Er (P63/mmc, hcp, adiabatic, 300 K) by measurement -> elastic constant C11 83.88 GPa
Nd (P63/mmc, α, double close-packed hexagonal, 300 K) by measurement -> elastic constant C11 54.77 GPa
CdS (P63mc, greenockite, constant electric field, 298 K) by measurement -> elastic constant C11 83.1 GPa
LiI (Fm-3m, NaCl type, 295 K) by measurement -> elastic constant C11 29.07 GPa
MgO (293 K) by measurement -> elastic constant C11 297.8 GPa
Be (P63/mmc, hcp, 298 K) by measurement -> elastic constant C11 288.8 GPa
SiO2 (α-quartz, constant electric field, adiabatic, 300 K) by measurement -> elastic constant C11 86.8 GPa
Si (cubic) by measurement -> elastic constant C11 165.7 GPa
SiO2 (α-quartz, constant field) by measurement -> elastic constant C11 86.8 GPa
KMg3AlSi3O10(OH)2 (phlogopite) by measurement -> elastic constant C11 179 GPa
ZnSe (cubic) by measurement -> elastic constant C11 86.4 GPa
Al (Fm-3m, fcc, 600 K) by measurement -> elastic constant C11 94.57 GPa
ZnO (hexagonal, 298 K) by measurement -> elastic constant C11 209.7 GPa
Mo (Im-3m, bcc, 298 K) by measurement -> elastic constant C11 463.7 GPa
NH4Br (solid, 260 K) by measurement -> elastic constant C11 34.21 GPa
Fe (300 K) by measurement -> elastic constant C11 230 GPa
Al (180 K) by measurement -> elastic constant C11 111.08 GPa
Zr by measurement -> elastic constant C11 144 GPa
KMnF3 (perovskite, 298 K) by measurement -> elastic constant C11 114.6 GPa
Lu (P63/mmc, hcp, 77.2 K) by measurement -> elastic constant C11 90.25 GPa
MgO (Fm-3m, rock-salt) by measurement -> elastic constant C11 289 GPa
Ni (cubic) by measurement -> elastic constant C11 246 GPa
GaAs (298 K) by measurement -> elastic constant C11 122.1 GPa
Y2O3 (cubic, 298 K) by measurement -> elastic constant C11 233 GPa
CsI (Pm-3m, B2, 298 K) by measurement -> elastic constant C11 24.6 GPa
CaF2 (fluorspar, 298 K) by measurement -> elastic constant C11 164.6 GPa
Fe (extrapolated to 0 K, 0 K) by measurement -> elastic constant C11 243.1 GPa
CsBr (300 K) by measurement -> elastic constant C11 30.91 GPa
Fe (298 K) by measurement -> elastic constant C11 228 GPa
NH4Br (cubic, 300 K) by measurement -> elastic constant C11 34.14 GPa
Pb0.05Sn0.95Te (Fm-3m, NaCl structure, 298 K) by measurement -> elastic constant C11 110 GPa
Ti (73 K) by measurement -> elastic constant C11 174.9 GPa